Experimental results

When Ce(Ni0.935Pd0.065)2Ge2 (tetragonal, Curie-Weiss fit 150-300 K) is measured, the Curie-Weiss temperature is -118 K.
When Ce4Pt9Al13 (Pmmn, polycrystal, fit above 100 K) is measured, the Curie-Weiss temperature is -190 K.
Researchers measured MoCl4 and found that its Curie-Weiss temperature is -34 K.
Researchers measured Tm2(SO4)3 (fit with temperature-independent term) and found that its Curie-Weiss temperature is -42 K.
Researchers measured Tb2O2Bi (I4/mmm, powder, ThCr2Si2 type) and found that its Curie-Weiss temperature is -28 K.
Researchers measured Rb2MnCl6 (Fm-3m, K2PtCl6 type) and found that its Curie-Weiss temperature is -26 K.
Researchers measured UGaNi (polycrystal, modified Curie-Weiss fit) and found that its Curie-Weiss temperature is 39 K.
Researchers measured PrN (Fm-3m, NaCl type) and found that its Curie-Weiss temperature is 0 K.
Researchers measured LaTi0.05Co0.95O3 and found that its Curie-Weiss temperature is -237 K.
Researchers measured Eu0.65Gd0.35Se (1e+21 carriers per cm³) and found that its Curie-Weiss temperature is 28 K.
Researchers measured NaGdO2 and found that its Curie-Weiss temperature is -15 K.
When YbPdSn (Pnma, TiNiSi type) is measured, the Curie-Weiss temperature is -5 K.
Researchers measured DyFeSi (P4/nmm, PbFCl type) and found that its Curie-Weiss temperature is 75 K.
Researchers measured GdPt2 and found that its Curie-Weiss temperature is 32 K.
Researchers measured ErNiGe2 (Cmcm, CeNiSi2 type) and found that its Curie-Weiss temperature is -2 K.
When La0.35Th0.65 (polycrystal, fcc, dilute Ce impurities in this host, host susceptibility subtracted, Curie-Weiss fit, for Ce) is measured, the Curie-Weiss temperature is -152 K.
Researchers measured Pb0.944Gd0.056Te (Curie-Weiss fit with diamagnetic host term) and found that its Curie-Weiss temperature is -1.8 K.
Researchers measured CuBrBa2Ta3O10 (P4/mmm) and found that its Curie-Weiss temperature is 15 K.
When Ti7Fe4Ru18B8 (fit 200-300 K) is measured, the Curie-Weiss temperature is 169 K.
Researchers measured GdN and found that its Curie-Weiss temperature is 69 K.
Researchers measured HoH3 and found that its Curie-Weiss temperature is -8 K.
Researchers measured ErTiO3 (along b) and found that its Curie-Weiss temperature is -41 K.
Researchers measured Li2FeSiO4 (Pmn21) and found that its Curie-Weiss temperature is -94 K.
When Ni (Curie-Weiss fit over 689-1173 K, 689 to 1173 K) is measured, the Curie-Weiss temperature is 645 K.
Researchers measured USnIr (P-62m, Fe2P type) and found that its Curie-Weiss temperature is 20 K.
When Ho0.5Pr0.5Al2 is measured, the Curie-Weiss temperature is 15 K.
When HoPt2Si2 is measured, the Curie-Weiss temperature is 11 K.
When CePtIn is measured, the Curie-Weiss temperature is -73 K.
Researchers measured TbPtSn (Fe2P type) and found that its Curie-Weiss temperature is -6 K.
When MnCl2 (fit to data above 0 C) is measured, the Curie-Weiss temperature is 3.1 K.
When RbNiCl3 (P63/mmc) is measured, the Curie-Weiss temperature is -100 K.
When Fe0.03Cr0.96V0.01 (modified Curie-Weiss fit above Neel temperature) is measured, the Curie-Weiss temperature is -14 K.